Values from experiment

- FeF2 (for Fe, 298 K): quadrupole splitting (lab-measured) 2.68 mm/s